{"formula": "K2SnS3(H2O)2 (orthorhombic)", "source": "measured", "density [g/cm³]": 2.06}
{"formula": "LuAlO3 (Ce-doped)", "source": "measured", "density [g/cm³]": 8.4}
{"formula": "C60 (fcc fullerite, polymerized, quenched from 9.5 GPa, 700 K)", "source": "measured", "density [g/cm³]": 2.25}
{"formula": "Sm4InSbS9 (tetragonal, X-ray density)", "source": "measured", "density [g/cm³]": 5.402}
{"formula": "Sn (white tin (tetragonal))", "source": "measured", "density [g/cm³]": 7.31}
{"formula": "Na0.4Ca0.6Al1.6Si2.4O8 (labradorite)", "source": "measured", "density [g/cm³]": 2.71}
{"formula": "Pb12.65Sb11.35S28.35Cl2.65 (monoclinic)", "source": "measured", "density [g/cm³]": 6.032}
{"formula": "Yb (form stable below 789 C)", "source": "measured", "density [g/cm³]": 6.9654}
{"formula": "WC (fibre or wire, from specific gravity)", "source": "measured", "density [g/cm³]": 15.7}
{"formula": "Cd (printed as specific gravity)", "source": "measured", "density [g/cm³]": 8.648}
{"formula": "NaAlSi2O6(H2O) (analcime, printed as specific gravity)", "source": "measured", "density [g/cm³]": 2.26}
{"formula": "Cu2SiS3 (monoclinic, low-temperature modification, experimental density)", "source": "measured", "density [g/cm³]": 3.9}
{"formula": "NaAl3(PO4)2(OH)4 (brazilianite)", "source": "measured", "density [g/cm³]": 3}
{"formula": "Tb3Ge1.43Se7 (hexagonal, calculated from X-ray cell)", "source": "measured", "density [g/cm³]": 6.777}
{"formula": "Na4P2O6(H2O)10 (monoclinic)", "source": "measured", "density [g/cm³]": 1.823}
{"formula": "Ti2(PO4)2O(H2O) (P21)", "source": "measured", "density [g/cm³]": 3.13}